Laboratory data

When Na0.326K0.05Ca0.624Al1.624Si2.376O8 (at 589 nm, labradorite, natural sample, formula from mol% Ab-An-Or, greatest principal value) is measured, the refractive index is 1.5712.
When LiKSO4 (at 486 nm, in the basal plane) is measured, the refractive index is 1.4759.
When Na2SiO3 (at 589 nm, orthorhombic, middle principal value) is measured, the refractive index is 1.52.
When Al (at 633 nm) is measured, the refractive index is 1.39.
When NH4NO3 (at 550 nm, solid) is measured, the refractive index is 1.56.
When RbGa(SO4)2(H2O)12 (at 589 nm) is measured, the refractive index is 1.4658.
When PbCu3(VO4)2Cl2 (Ibam, at 589 nm, leningradite, middle principal value) is measured, the refractive index is 2.29.
Researchers measured CsGa(SO4)2(H2O)12 (at 431 nm, alum, relative to air, 290 to 295 K) and found that its refractive index is 1.4748.